Measured properties

By experiment, one obtains for LaBa2ZrO5.5 (Fm-3m) a density of 6.67 g/cm³.
Measurements on Zr2Be17 yield a density of 3.1 g/cm³.
By experiment, one obtains for SN (298 K) a density of 2.3 g/cm³.
By experiment, one obtains for AsS (realgar, specific gravity, natural mineral, 298 K) a density of 3.56 g/cm³.
By experiment, one obtains for ZnS (cubic (-43m)) a density of 4.087 g/cm³.
Measurements on HgCl2 (given as specific gravity) yield a density of 5.53 g/cm³.
By experiment, one obtains for Ni a density of 8.84 g/cm³.
Measurements on Fe (commercially pure, relative density) yield a density of 7.8 g/cm³.
By experiment, one obtains for MgCO3 (magnesite) a density of 2.95 g/cm³.
By experiment, one obtains for Na6W7O24(H2O)16 (triclinic, 287 K) a density of 3.987 g/cm³.
Measurements on Mg2Ge (Fm-3m, cubic) yield a density of 3.09 g/cm³.
Measurements on Ta2Si yield a density of 13.54 g/cm³.
Measurements on Zn3(AsO4)2(H2O)8 (koettigite) yield a density of 3.33 g/cm³.
Measurements on NaSb (monoclinic) yield a density of 4.03 g/cm³.
By experiment, one obtains for Mo (initial density of shock samples) a density of 10.206 g/cm³.
By experiment, one obtains for S (face-centred orthorhombic, 293 K) a density of 2.07 g/cm³.
By experiment, one obtains for BaCdGeS4 (orthorhombic, directly measured, not from X-rays) a density of 3.96 g/cm³.
By experiment, one obtains for ZnF2 (P42/mnm, SnO2 type) a density of 4.84 g/cm³.
By experiment, one obtains for Fe3(PO4)2(OH)2(H2O)4 (whitmoreite) a density of 2.87 g/cm³.
By experiment, one obtains for As (hex) a density of 5.778 g/cm³.
By experiment, one obtains for Cu (native copper, specific gravity) a density of 8.95 g/cm³.
Measurements on ZnS (grade ZnS(s)) yield a density of 4.08 g/cm³.
By experiment, one obtains for Yb(OH)3 a density of 6.33 g/cm³.
Measurements on Na2N2O2 yield a density of 2.47 g/cm³.
By experiment, one obtains for ZnS (sphalerite) a density of 4.09 g/cm³.
By experiment, one obtains for Cr7C3 a density of 6.97 g/cm³.
Measurements on KAl3Si3O10(OH)2 (muscovite, approximate, natural mineral) yield a density of 2.83 g/cm³.
By experiment, one obtains for MgSiO3 (pyroxene (enstatite)) a density of 3.21 g/cm³.
By experiment, one obtains for I2Sb2F11 (X-ray density) a density of 3.92 g/cm³.
By experiment, one obtains for Pd81Si19 (amorphous) a density of 10.25 g/cm³.
Measurements on ThTi2O6 (C2/m, synthetic, solid-state reaction at 1610 C) yield a density of 6.08 g/cm³.
By experiment, one obtains for BaSnS3 (monoclinic, experimental) a density of 4.14 g/cm³.